## Ag2CdSnSe4 (orthorhombic)
Measured results
unit cell: c = 6.979 Å

## K(H3O)((UO2)(AsO4))2(H2O)6 (P4/ncc)
Measured results
unit cell: a = 7.171 Å, c = 18.048 Å

## Ti0.061Au0.939 (Fm-3m, fcc)
Measured results
unit cell: a = 4.072 Å

## CaMn4Si5O14(OH)2(H2O) (santaclaraite, triclinic, I-1 cell)
Measured results
unit cell: a = 10.273 Å, b = 11.91 Å, c = 12.001 Å

## Cr3C2 (orthorhombic)
Measured results
unit cell: a = 11.46 Å, b = 5.52 Å, c = 2.821 Å

## LaCl3 (P63/m, Y(OH)3 type)
Measured results
unit cell: a = 7.48 Å, c = 4.38 Å

## Al2O3 (δ, tetragonal)
Measured results
unit cell: a = 7.94 Å

## BaWO4 (tetragonal)
Measured results
unit cell: a = 5.64 Å, c = 12.7 Å

## Ni(ClO4)2(H2O)6 (hexagonal indexing, true cell possibly orthorhombic by twinning)
Measured results
unit cell: a = 15.49 Å, c = 5.18 Å

## NaNb13O33
Measured results
unit cell: a = 22.4 Å, b = 3.834 Å, c = 15.37 Å

## Cs2TeI6 (Fm-3m, powder, K2PtCl6 type)
Measured results
unit cell: a = 11.7 Å

## Ba5MnFe2F18 (tetragonal)
Measured results
unit cell: a = 20.564 Å, c = 15.38 Å

## Ba(In0.5U0.5)O2.75 (perovskite, (NH4)3FeF6 type)
Measured results
unit cell: a = 8.551 Å

## Co2(OH)AsO4 (adamite type)
Measured results
unit cell: a = 8.248 Å, b = 8.551 Å, c = 6.036 Å

## NiO (β, trigonal)
Measured results
unit cell: a = 2.952 Å, c = 7.243 Å

## KOsO3N (scheelite type)
Measured results
unit cell: a = 5.706 Å, c = 13.094 Å